Values from experiment

| composition | transverse speed of sound [m/s], measured |
|---|---|
| Fe0.95O (wustite, isotropic average from single-crystal constants) | 2853 |
| K0.47Na0.53NbO3 ([001]C-poled, polarised perpendicular to poling (c66), along [100]) | 4028 |
| NaCN (Fm-3m, cubic, NaCl type (NaCN I), along [100], 413 K) | 920 |
| TiB2 (ceramic, about 1% porous) | 7300 |
| PuO2 (Fm-3m, ceramic, fluorite, corrected to full density, 300 K) | 2868 |
| LiNbO3 (quasi-shear mode, along Cartesian y axis) | 4466.7 |
| UPt3 (hexagonal, polarised along c, along b) | 1388 |
| Nd (P63/mmc, α-La type (dhcp)) | 1440 |
| TeO2 (P41212, paratellurite, polarized [001]; from elastic constants, along [100]) | 2100 |
| SiO2 (fast transverse, x-axis propagation, along a) | 5100 |
| Si (polarized along fourfold axis, propagating perpendicular to it, in the basal plane) | 5843 |
| Cr2GeC (211 MAX phase) | 3422 |
| Al (mean value) | 3080 |
| Ru (polycrystal, 293 K) | 3668 |
| TiS2 (polycrystal, textured, faster mode, governed by intralayer bonding, in the basal plane) | 3295 |
| Ni (fcc, along [100]) | 3800 |